Measured properties

formula	bond length (measured) [Å]
Mg2SiO4 (Pnma, forsterite, Mg(2)-O(3) bond, shorter pair, for Mg-O, 1873 K)	2.12
FeSiO3 (clinoferrosilite, mean of tetrahedron, site SiA, for Si-O)	1.622
Al2O3 (R-3c, corundum, three shorter bonds of distorted octahedron, for Al-O)	1.86
B4H10 (P21/c, monoclinic, ordered, for B-B, 123 K)	1.75
Fe3N (P6322, ε, for Fe-N)	1.9
Fe2P (P-62m, Fe2P type, shortest of four Fe-P distances, for Fe-P)	2.217
Ca4GdO(BO3)3 (Cm, shortest, Ca(1)-O(4), for Ca-O)	2.32
Mg2SiO4 (Pnma, olivine (forsterite), M1 site, polyhedron mean, for Mg-O)	2.095